compound, source, band gap [eV]
"PbSe (Fm-3m, rock-salt)", experimental, 0.3
"Al0.532In0.468P (indirect, lattice-matched to GaAs, 298 K)", experimental, 2.34
"ZnGeN2 (film, 16 nm film, cation disorder probable, XPS energy-loss onset)", experimental, 3.0
Cd2GeO4 (indirect), experimental, 3.15
Ag2SnSe3 (electrical), experimental, 0.7
Cs2Cd3Te4, experimental, 2.5
"CdSiAs2 (I-42d, chalcopyrite, direct, topmost valence band to conduction band at k=0)", experimental, 1.55
CuTa2O6 (approximate), experimental, 2.4
PbSe (295 K), experimental, 0.25
"CuGaSe2 (I-42d, film, chalcopyrite, direct, endpoint of composition fit)", experimental, 1.68
"SbSI (paraelectric, indirect, light polarised parallel to c, indirect absorption edge analysis, along c, 297 K)", experimental, 1.82
Cs2Sb8S13, experimental, 1.85
NaF, experimental, 11.5
"InAs (direct, 0 K)", experimental, 0.4
"NaI (Fm-3m, NaCl structure)", experimental, 6.28
"Ga4B2O9 (powder, hydrothermal synthesis)", experimental, 4.46
"CsBa2SnS4Cl (α, monoclinic)", experimental, 2.6
GaAs (direct), experimental, 1.52
"Bi0.83Sb0.17 (thermal gap, from low-temperature resistance, resistance vs temperature)", experimental, 0.02
BiOF (approximate value), experimental, 3.6
"Ir3Si5 (direct, optical)", experimental, 1.57
Cs3Sb (approximate value), experimental, 1.5
LiF (approximate value), experimental, 14.0
CaS, experimental, 4.4
CsGaGeSnSe6, experimental, 2.03
"GaN (F-43m, zincblende, direct, Gamma point, 0 K)", experimental, 3.3
SnSe2, experimental, 0.92
FeSb2 (thermal gap), experimental, 0.02
"ZnSe (F-43m, zincblende, direct)", experimental, 2.8
ZrSiO4, experimental, 6.5
SiO2, experimental, 8.6
"ZnS (F-43m, sphalerite)", experimental, 3.6